When In (298.15 K) is measured, the heat capacity is 27 J/(mol K).
When Mo2C (298.15 K) is measured, the heat capacity is 60 J/(mol K).
When C (graphite, 298.15 K) is measured, the heat capacity is 8.5 J/(mol K).
When Ag (at STP) is measured, the heat capacity is 26 J/(mol K).
When Sn (I41/amd, β, 300 K) is measured, the heat capacity is 27 J/(mol K).
Researchers measured InBr3 (C2/m, 298 K) and found that its heat capacity is 98 J/(mol K).
When Ca (Fm-3m, fcc) is measured, the heat capacity is 25 J/(mol K).
When AuCl3 (298 K) is measured, the heat capacity is 95 J/(mol K).